Values from experiment

As measured, AlPO4(H2O)2 (metavariscite) is found to have a density of 2.535 g/cm³.
C (diamond, natural, 300 K) was studied experimentally, and its density equals 3.51 g/cm³.